composition	effective paramagnetic moment (lab-measured) [μB]
TiCl3 (effective moment at 300 K, reduced by Ti-Ti interactions, for Ti, 300 K)	1.31
NdNiSi (Pnma, TiNiSi type, for Nd)	3.5
Au0.981Co0.019 (for Co)	4.59
CsFeF4 (for Fe, 298 K)	4.79